Experiments find that Sr2FeO3.7 (Fe(IV), relative to iron metal, for Fe, 298 K) has an isomer shift of -0.03 mm/s.
Experiments find that Fe5C2 (χ, against α-Fe; site with intermediate field, for Fe, 298 K) has an isomer shift of 0.23 mm/s.
Experiments find that Fe0.748Al0.252 (disordered bcc, mean, relative to alpha-Fe, disordered alloy, for Fe) has an isomer shift of 0.096 mm/s.
Experiment gives FeSO4(H2O)4 (relative to Fe metal, for Fe) an isomer shift of 1.23 mm/s.
Experiment gives SrTiO3 (dilute Fe3+ impurity, crystal reduced 36 hr, vs sodium nitroprusside, for Fe) an isomer shift of 0.72 mm/s.
Experiment gives SrFe12O19 (powder, hexagonal ferrite, against 57Fe in Rh; octahedral 12k site, for Fe, 298 K) an isomer shift of 0.22 mm/s.
Experiment gives CaZrTi1.2Nb0.4Fe0.4O7 (polycrystal, zirconolite, relative to metallic iron at 298 K, octahedral Fe site, for Fe, 298 K) an isomer shift of 0.34 mm/s.
Experiments find that Li0.61Ti0.29Fe2.07O4 (powder, spinel, relative to alpha-Fe at 298 K, tetrahedral A site, for Fe, 298 K) has an isomer shift of 0.23 mm/s.
Experiments find that Fe3Ge (Pm-3m, cubic L1_2 (ε1), relative to 57Fe in stainless steel, for Fe, 77 K) has an isomer shift of 0.5 mm/s.
Experiments find that Pt (dilute 119Sn impurity in host metal, relative to alpha-Sn, for Sn, 298 K) has an isomer shift of -0.42 mm/s.
Experiments find that PrFeO3 (Pnma, polycrystal, orthorhombic perovskite, against natural iron, for Fe, 298 K) has an isomer shift of 0.392 mm/s.
Experiment gives Fe0.757Al0.243 (DO3, mean, relative to alpha-Fe, ordered alloy, for Fe) an isomer shift of 0.141 mm/s.